Measured properties

Task: give the experimental result for Ge (zero-frequency limit, electronic part only, 298 K).
Answer: refractive index 4.01

Task: give the experimental result for SiO2 (amorphous, at 334.15 nm, 1101 K).
Answer: refractive index 1.4913

Q: What refractive index has been measured for HIO3 (at 633 nm, α, greatest principal value)?
A: 1.984.

Q: What refractive index has been measured for PbTe (at 10600 nm, 298 K)?
A: 5.5.